Experimental results

C (amorphous, film, a-C, sputtered at 500 W, reflectance and transmittance) | measured | optical gap 0.4 eV
BN (film, CVD, deposited above 570 C) | measured | optical gap 5.8 eV
SnO2 (film, ALD film, deposited near 100 C, optical transmission) | measured | optical gap 3.8 eV
Ge2Sb2Te5 (amorphous, film, doped with 1 wt.% In, as-deposited, spectrophotometry and ellipsometry) | measured | optical gap 0.6 eV
CdGeAs2 (amorphous, melt-quenched glass, optical) | measured | optical gap 0.6 eV
Ga2O3 (film, β, direct Tauc fit, about 4.1 nm thick film, UV-vis absorption) | measured | optical gap 4.8 eV
TaON (approximate, from absorption edge) | measured | optical gap 2.4 eV
Zn0.6Mg0.4O (P63mc, film, wurtzite, direct-gap plot, excitonic edge, barrier layer, optical transmittance, 298 K) | measured | optical gap 4.3 eV
C (diamond, 300 K) | measured | optical gap 5.5 eV
RuSe2 (direct, 300 K) | measured | optical gap 1.0 eV
ZnO (Tauc plot) | measured | optical gap 3.1 eV